NaTaCl6 | measured | melting point 484 °C
Al6Si2O13 (Pbam, mullite) | measured | melting point 1840 °C
Ge2H6 | measured | melting point -109 °C
SrUO4 (approximate value) | measured | melting point 1800 °C
Al2O3 (hexagonal) | measured | melting point 2050 °C
Rb2O2 | measured | melting point 570 °C
CoAl2O4 (Fd-3m, spinel) | measured | melting point 1955 °C
NaBi | measured | melting point 446 °C
Na3ZrF7 | measured | melting point 830 °C
K (Im-3m, bcc) | measured | melting point 63.5 °C
NaBr(H2O)2 (monoclinic) | measured | melting point 50.7 °C
FeMoO4 | measured | melting point 1068 °C
Yb | measured | melting point 829 °C
Cs3Sc2Br9 | measured | melting point 728 °C
RhAs3 (Im-3, skutterudite) | measured | melting point 1000 °C
SiI4 | measured | melting point 121.5 °C
Be2B (incongruent) | measured | melting point 1500 °C
Ag0.4Pd0.6 (solidus) | measured | melting point 1290 °C
Yb | measured | melting point 826 °C
Ca9CeF21 | measured | melting point 1370 °C
LaCu4 (incongruent) | measured | melting point 735 °C
TaC (Fm-3m, NaCl type) | measured | melting point 3880 °C
MgO (Fm-3m, periclase, approximate) | measured | melting point 2800 °C
FeSi2 (α, congruent, Si-rich with Si/Fe = 2.45) | measured | melting point 1220 °C